## SiC (R3m, 15R, indirect exciton absorption edge, optical absorption, 6 K)
Measured results
optical gap: 2.99 eV

## Pb4SeBr6 (approximate value, reflectance, 298 K)
Measured results
optical gap: 1.6 eV

## Na3RbMg7(PO4)6 (C2/c, powder, direct-transition Kubelka-Munk plot, approximate, diffuse reflectance)
Measured results
optical gap: 5.4 eV

## SnO2 (film, F-doped, spray pyrolysis at 300 °C, 20 min deposition, optical transmittance)
Measured results
optical gap: 3.34 eV

## Ba3(VO4)2 (rhombohedral, fundamental absorption boundary, optical absorption)
Measured results
optical gap: 4.0 eV

## Zn0.98Y0.02O (P63mc, film, wurtzite, direct, nanocrystalline porous sol-gel film on glass, transmittance, 298 K)
Measured results
optical gap: 3.27 eV

## InGaZnO4 (amorphous, film, sputtered from 1:1:1 target, annealed in air at 150 °C, Tauc plot)
Measured results
optical gap: 3.04 eV

## GaAs (amorphous, film, MBE deposited, As/Ga = 1, approximate)
Measured results
optical gap: 1.0 eV

## Mg0.19Zn0.81O
Measured results
optical gap: 3.76 eV

## BiNbO4 (Pnma, powder, orthorhombic, solid-state reaction, micrometre particles, diffuse reflectance)
Measured results
optical gap: 2.91 eV

## Zn0.99Ga0.01O (film, onset of imaginary permittivity, 1 at.% Ga-doped ZnO target, degenerate n-type, spectroscopic ellipsometry)
Measured results
optical gap: 3.53 eV

## ZnS (film, 3% Ag-doped, SILAR-grown)
Measured results
optical gap: 3.78 eV

## CuInS2 (film, deposited at 380 C, Cu/In ratio 1.0)
Measured results
optical gap: 1.45 eV

## (InSb)0.95(ZnTe)0.05 (film, cubic, polycrystalline film, optical absorption)
Measured results
optical gap: 0.28 eV

## Ga2O3 (film, direct, MOCVD film on Si, approximate, spectroscopic ellipsometry)
Measured results
optical gap: 5.1 eV

## Mg0.034Sn0.966O2 (P42/mnm, film, rutile, 200 nm sputtered film, annealed 500 °C in air, Tauc plot)
Measured results
optical gap: 4.13 eV

## ZrO2 (film, direct-type Tauc plot, ellipsometry)
Measured results
optical gap: 5.21 eV

## CdS (film, cubic, as deposited at room temperature, 150 nm thick, 298 K)
Measured results
optical gap: 2.4 eV

## IrS3 (298 K)
Measured results
optical gap: 2.0 eV

## La2Hf2O7 (amorphous, film, indirect, annealed at 900 C, transmittance Tauc plot)
Measured results
optical gap: 5.45 eV

## Cu3SbSe4 (sphalerite, optical, 300 K)
Measured results
optical gap: 0.31 eV

## Ba0.82Ca0.18Zr0.08Ti0.92O3 (ceramic, UV-visible)
Measured results
optical gap: 3.07 eV

## CdTe (film, electrodeposited at 1370 mV, as-deposited, UV-Vis absorption, 298 K)
Measured results
optical gap: 1.48 eV

## CuInSe2 (film, spray deposited)
Measured results
optical gap: 0.9 eV

## CdO (film, doped with 2.6% In, on MgO(100))
Measured results
optical gap: 3.18 eV

## B0.01C0.40H0.59 (amorphous, film, plasma-deposited a-B:C:H, Tauc fit of absorption)
Measured results
optical gap: 2.5 eV

## SnS (film, orthorhombic, indirect, chemical bath deposited at 40 °C, 17 h)
Measured results
optical gap: 1.1 eV

## K0.44Bi0.44Ba0.12TiO3 (ceramic, direct-gap Tauc plot, UV-visible Tauc plot)
Measured results
optical gap: 3.09 eV

## Ta2O5 (film, on Ta electrode, photocurrent spectrum)
Measured results
optical gap: 4.3 eV

## CuInS2 (film, roquesite, direct, unpolarized, optical absorption, 300 K)
Measured results
optical gap: 1.54 eV

## B (R-3m, beta-rhombohedral, transmission edge extrapolated to zero, approximate, infrared transmission cutoff)
Measured results
optical gap: 1.35 eV

## Ge8Sb2Te6Se5 (amorphous, film)
Measured results
optical gap: 0.89 eV